Experimental results

By experiment, one obtains for Al2O3 (liquid metal, no Ti added, with Ni, 1773 K) a work of adhesion of 0.95 J/m².
Measurements on C (graphite, liquid metal, with Nd, 1273 K) yield a work of adhesion of 1.2 J/m².
Measurements on C (Fd-3m, diamond, liquid metal, with Ag, 1273 K) yield a work of adhesion of 0.45 J/m².
Measurements on BN (F-43m, polycrystal, cubic, liquid metal, high pressure high temperature contact, from solidified droplets, with Al) yield a work of adhesion of 0.94 J/m².
By experiment, one obtains for C (diamond, liquid metal, with Cu, 1423 K) a work of adhesion of 0.21 J/m².
By experiment, one obtains for Al2O3 (sapphire, liquid metal, in vacuum, with Ni0.9865Cr0.0135, 1773 K) a work of adhesion of 1.2 J/m².
Measurements on SiO2 (liquid metal, in high vacuum, with Ga, 1323 K) yield a work of adhesion of 0.33 J/m².
By experiment, one obtains for TiC (ceramic, liquid metal, from contact angle and surface tension, with Mg, 1173 K) a work of adhesion of 0.9 J/m².